By experiment, one obtains for Eu1.85Ce0.15CuO4 (approximate value) a superconducting temperature of 13 K.

Measurements on Tl2Ba2CaCu2O8 (oxygen content 8-delta) yield a superconducting temperature of 100 K.